Experimental results

| formula | Vickers hardness [kgf/mm²], measured |
|---|---|
| TaC (face-centred cubic, microhardness) | 1800 |
| Mo0.947Re0.053 (411 K) | 144 |
| GdB6 | 2300 |
| Co25Ni25Fe25Al7.5Cu17.5 (polycrystal, conventional ingot metallurgy, coarse-grained) | 129 |
| Cu0.946Ni0.054 (polycrystal, annealed, typical value) | 65 |
| (MnO)0.318(ZnO)0.161(Fe2O3)0.521 | 640 |
| U (polycrystal, extruded from powder at 800 C, 72% reduction, density 18.8 g/cm3) | 275 |
| Ag3AsS3 (R3c, proustite, mean of range 90-143, natural mineral) | 119 |
| Sn (25 gf load, 5 s) | 10.5 |
| SiO2 (amorphous, fused silica) | 540 |
| YC2 (polycrystal, arc-melted, 50-300 g load, under oil) | 510 |
| Hf (iodide hafnium with 0.72% Zr) | 152 |